Ba2NaNb5O15 (effective transverse coefficient r_c) by measurement -> Pockels coefficient 38 pm/V
ZnSe (at 633 nm, cubic -43m, r41, clamped (high frequency)) by measurement -> Pockels coefficient 2 pm/V
LiTaO3 (r33, clamped, 298 K) by measurement -> Pockels coefficient 30 pm/V
LiNbO3 (at 632.8 nm, r33, clamped, congruent Li/Nb=0.972) by measurement -> Pockels coefficient 31.2 pm/V
GaP (at 633 nm, r41, bulk) by measurement -> Pockels coefficient 0.97 pm/V
ZnS (P63mc, at 3390 nm, wurtzite, r33, clamped) by measurement -> Pockels coefficient 1.7 pm/V
ZnSe (at 550 nm, r41 = r52 = r63, low frequency, cubic) by measurement -> Pockels coefficient 2 pm/V
GaAs (F-43m, at 1064 nm, zincblende, r41, unclamped) by measurement -> Pockels coefficient -1.17 pm/V
LiTaO3 (at 630 nm, r22) by measurement -> Pockels coefficient 1 pm/V
GaP (F-43m, at 1153 nm, zincblende, r41, clamped) by measurement -> Pockels coefficient -1.1 pm/V
LiNbO3 (at 633 nm, r22, unclamped) by measurement -> Pockels coefficient 6.8 pm/V
CdTe (at 1000 nm, r41, wavelength approximate) by measurement -> Pockels coefficient -4.5 pm/V
CdS (at 1150 nm, hexagonal, r33, unclamped) by measurement -> Pockels coefficient 3.2 pm/V
Bi12TiO20 (at 633 nm, r41) by measurement -> Pockels coefficient 5.17 pm/V
BaTiO3 (tetragonal, r33, unclamped, KF-flux grown) by measurement -> Pockels coefficient 80 pm/V
BaTiO3 (tetragonal, r42, clamped, flux-grown, 293 K) by measurement -> Pockels coefficient 820 pm/V
Ba2NaNb5O15 (at 633 nm, r51, at zero frequency) by measurement -> Pockels coefficient 90 pm/V
LiTaO3 (point group 3m, r13, 303 K) by measurement -> Pockels coefficient 5.7 pm/V
ZnSe (at 546 nm, r41, unclamped (low frequency)) by measurement -> Pockels coefficient 2 pm/V
LiNbO3 (at 633 nm, r13, unclamped, recommended value) by measurement -> Pockels coefficient 10.4 pm/V
LiNbO3 (r33, near-stoichiometric composition) by measurement -> Pockels coefficient 38.3 pm/V
BaTiO3 (P4mm, tetragonal perovskite, r51, clamped) by measurement -> Pockels coefficient 820 pm/V
Ba0.25Sr0.75Nb2O6 (at 633 nm, effective rc, clamped) by measurement -> Pockels coefficient 1090 pm/V
Sr0.25Ba0.75Nb2O6 (at 633 nm, effective rc = r33-(n1/n3)^3 r13, at 15 MHz) by measurement -> Pockels coefficient 45 pm/V